Laboratory data

- CaF2 (fluorite): Vickers hardness (experimental) 1.863 GPa
- Cu (polycrystal, nanocrystalline, maximum at 10.5 nm grain size, 300 K): Vickers hardness (experimental) 2.65 GPa
- Al61Cr12Ti27 (Meyer hardness, 1.08 HV): Vickers hardness (experimental) 3.456 GPa
- BaSnO3: Vickers hardness (experimental) 5 GPa
- CaB6: Vickers hardness (experimental) 27 GPa
- GaAs (F-43m, zincblende): Vickers hardness (experimental) 5.8 GPa
- Y3Al5O12 (ceramic, approximate): Vickers hardness (experimental) 13.5 GPa
- WB (approximate, loads above 3 N): Vickers hardness (experimental) 20 GPa
- AlN (ceramic, HIP-sintered without additives): Vickers hardness (experimental) 13 GPa
- Ti2AlC (ceramic): Vickers hardness (experimental) 7.9 GPa
- Nb (293 K): Vickers hardness (experimental) 1.7167 GPa
- MoSi2 (I4/mmm, polycrystal, C11b, hot-pressed at 1800 C, grain size 20.5 um): Vickers hardness (experimental) 9.08 GPa